Reported measurements

compound, source, unit cell
"RbVF4 (α, tetragonal, 298 K)", lab-measured, a = 7.58 Å
FeSbS (gudmundite), lab-measured, "a = 10.04 Å, b = 5.93 Å, c = 6.68 Å"
"Cu5FeS4 (hi-bornite, cubic, 513 K)", lab-measured, a = 5.5 Å
"CeIr2Ge2 (P4/nmm, CaBe2Ge2 type)", lab-measured, "a = 4.246 Å, c = 10.098 Å"
"LaNiO3 (perovskite, pseudocubic cell)", lab-measured, a = 3.846 Å
Ba2NiAlF9 (orthorhombic Ba2ZnAlF9 type), lab-measured, "a = 17.625 Å, b = 5.556 Å, c = 7.36 Å"
Pb2Ga2S5 (orthorhombic), lab-measured, c = 11.018 Å
CaH2, lab-measured, "a = 5.936 Å, b = 6.838 Å, c = 3.6 Å"
"CuH2SiO4 (R-3, dioptase (phenacite type), 298 K)", lab-measured, "a = 14.61 Å, c = 7.8 Å"
"SrNi2Ge2 (I4/mmm, polycrystal, ThCr2Si2 type)", lab-measured, "a = 4.178 Å, c = 10.252 Å"
AlN (bulk), lab-measured, "a = 3.11 Å, c = 4.98 Å"
Na2CaMg7(PO4)6 (chladniite), lab-measured, "a = 14.967 Å, c = 42.595 Å"
Ca2Ho3(SiO4)2(PO4)O (apatite), lab-measured, "a = 9.31 Å, c = 6.8 Å"
In2SrO4 (tetragonal), lab-measured, a = 7.996 Å
Ba(Mg0.5Te0.5)O3 ((NH4)3FeF6 type), lab-measured, a = 8.13 Å
"CoFeVO4 (Fd-3m, spinel)", lab-measured, a = 8.389 Å
"ErOBr (P4/nmm, PbFCl type)", lab-measured, "a = 3.821 Å, c = 8.264 Å"
"PtP2 (Pa-3, C2 (pyrite type))", lab-measured, a = 5.68 Å
"Ni10P3Sn5 (Ni10P3Sn5 type, triclinic)", lab-measured, b = 8.421 Å
"LiVO3 (monoclinic, cell setting with beta 110.48 deg)", lab-measured, "a = 10.158 Å, b = 8.418 Å, c = 5.885 Å"
RbB3O5 (β), lab-measured, "a = 8.438 Å, b = 8.719 Å, c = 6.24 Å"
TiS1.0Te1.0, lab-measured, "a = 3.586 Å, c = 6.192 Å"
"La1.85Sr0.15Cu0.8Ni0.2O4 (I4/mmm, tetragonal K2NiF4 type, 298 K)", lab-measured, "a = 3.787 Å, c = 13.114 Å"
"CoNiSb (P63/mmc, NiAs type)", lab-measured, a = 3.99 Å